Task: give the experimental result for W (polycrystal, 300 g load, swaged and annealed).
Answer: Vickers hardness 363 kgf/mm²

Task: give the experimental result for ZrC (face-centred cubic).
Answer: Vickers hardness 2840 kgf/mm²

Q: What Vickers hardness has been measured for Ti (P63/mmc, polycrystal, alpha, commercially pure)?
A: 164.54 kgf/mm².

Q: What Vickers hardness has been measured for CuFeS2 (I-42d, chalcopyrite, 100 g load, polished with MgO on lead lap)?
A: 193 kgf/mm².

Task: give the experimental result for ZrRh3.
Answer: Vickers hardness 650 kgf/mm²

Task: give the experimental result for NaBrO3.
Answer: Vickers hardness 195 kgf/mm²

Task: give the experimental result for Pt0.861Cu0.139 (polycrystal, annealed at 800 C, Pt-5 wt% Cu).
Answer: Vickers hardness 150 kgf/mm²

Q: What Vickers hardness has been measured for W ((100) face, 200 g load, zone melted)?
A: 349 kgf/mm².

Q: What Vickers hardness has been measured for Pd (annealed, 296 K)?
A: 37 kgf/mm².

Q: What Vickers hardness has been measured for Mg2SiO4 (Pnma, forsterite)?
A: 820 kgf/mm².

Task: give the experimental result for Ni (electrodeposited, as plated).
Answer: Vickers hardness 187 kgf/mm²

Task: give the experimental result for Mg (P63/mmc, hcp).
Answer: Vickers hardness 35 kgf/mm²

Q: What Vickers hardness has been measured for Ag (polycrystal, annealed 600 C, 99.9% pure)?
A: 25 kgf/mm².

Q: What Vickers hardness has been measured for C (Fd-3m, (001) face, diamond, natural type Ia, 1 kg load, along <110>, 293 K)?
A: 8500 kgf/mm².

Q: What Vickers hardness has been measured for Nb (Im-3m, polycrystal, bcc, HV0.2, as-deposited CVD at 1150 C, 298 K)?
A: 186 kgf/mm².

Q: What Vickers hardness has been measured for Ti (high purity, under 10 mass ppm O)?
A: 64 kgf/mm².

Task: give the experimental result for TiN (film, HV 0.05 load, coating).
Answer: Vickers hardness 2310 kgf/mm²

Task: give the experimental result for Mo2C ((0001) face, 1000 g load, 298 K).
Answer: Vickers hardness 1450 kgf/mm²

Q: What Vickers hardness has been measured for HfSi2 (ceramic)?
A: 930 kgf/mm².

Q: What Vickers hardness has been measured for Ti(Fe0.75Cr0.15Ni0.1)2 (P63/mmc, MgZn2 type, layer in diffusion bond)?
A: 1080 kgf/mm².

Q: What Vickers hardness has been measured for B4C?
A: 2400 kgf/mm².

Q: What Vickers hardness has been measured for Fe46Cr16Mo20C18 (amorphous, 298 K)?
A: 1130 kgf/mm².

Task: give the experimental result for Mo0.879W0.121 (186 K).
Answer: Vickers hardness 304 kgf/mm²

Q: What Vickers hardness has been measured for Cu11GeAsFe4S16 (P-42m, renierite)?
A: 328 kgf/mm².